Band gap
- SrPt₄Ge₁₂: 0 eV
- Pb₂GeS₄: 2.29 eV
- V₂GeC: 0 eV
- GST225: 0.5 eV